Take the gap of GeFe2O4 to be 2.3 eV.

FeNb2O6 (Eg = 2.08 eV) is a semiconductor.